Laboratory data

formula & method & unit cell \\
\hline
InSnCo3S2 (rhombohedral) & experiment & a = 5.314 Å \\
Zn0.27Fe2.73O4.365 (γ, cation-deficient spinel) & experiment & a = 8.372 Å \\
La2CuO4 (tetragonal subcell) & experiment & a = 3.8 Å \\
In0.5Ga0.5As (film, out-of-plane, nearly relaxed epilayer on GaAs) & experiment & a = 5.856 Å \\
Ti0.951Ga0.049 (P63/mmc, cph (αTi)) & experiment & a = 2.939 Å, c = 4.677 Å \\
CeO1.804 (rhombohedral, fluorite-related, equivalent hexagonal subcell of fluorite-related structure, 298 K) & experiment & a = 3.9 Å, c = 9.538 Å \\
Sr (bcc, high-temperature phase, above 557 C) & experiment & a = 4.84 Å \\
FeTaO4 (P42/mnm, rutile type) & experiment & a = 4.67 Å, c = 3.04 Å \\
YFe2B2 (I4/mmm, ThCr2Si2 type, 298 K) & experiment & a = 3.546 Å \\
Mg(BF4)2(H2O)6 (hexagonal) & experiment & a = 15.36 Å, c = 5.38 Å \\
TiGe (TiSi type) & experiment & a = 3.807 Å, b = 5.23 Å, c = 6.833 Å \\
Li3Sc2(PO4)3 (Pcan setting, 573 K) & experiment & a = 8.828 Å, b = 12.399 Å, c = 8.823 Å \\
(Mg0.7Ni0.3)2(Ge0.3Si0.7)O4 (Fd-3m, spinel) & experiment & a = 8.152 Å \\
CuEr3.33Pb1.5Se7 (monoclinic) & experiment & a = 13.502 Å, b = 4.069 Å, c = 12.543 Å \\
CdS (P63mc, wurtzite, 300 K) & experiment & a = 4.137 Å \\
Mn0.055Ag0.945 (annealed and air-quenched solid solution, 297 K) & experiment & a = 4.086 Å \\